{"formula": "Si (approximate, thermally grown amorphous oxide, with SiO2, SiO2's edge is higher)", "source": "measured", "size of the conduction band offset [eV]": 3.15}
{"formula": "GaN (from Fe impurity level alignment, with AlN)", "source": "measured", "size of the conduction band offset [eV]": 2.3}
{"formula": "Sc2O3 (film, pulsed laser deposited film, with GaN, Sc2O3's edge is higher)", "source": "measured", "size of the conduction band offset [eV]": 2}
{"formula": "Al0.48In0.52As (with Ga0.47In0.53As, Al0.48In0.52As's edge is higher)", "source": "measured", "size of the conduction band offset [eV]": 0.52}